Task: give the experimental result for Lu (298.15 K).
Answer: heat capacity 27 J/(mol K)

Task: give the experimental result for Ti (99% Ti, 298 K).
Answer: heat capacity 26 J/(mol K)

Q: What heat capacity has been measured for SrZrO3 (298 K)?
A: 103 J/(mol K).

Task: give the experimental result for Al.
Answer: heat capacity 24 J/(mol K)

Task: give the experimental result for S (α, 298 K).
Answer: heat capacity 23 J/(mol K)

Task: give the experimental result for Pb (293 K).
Answer: heat capacity 27 J/(mol K)

Q: What heat capacity has been measured for Ca (sII, 298.15 K)?
A: 26 J/(mol K).

Task: give the experimental result for Sn (white, 293 K).
Answer: heat capacity 27 J/(mol K)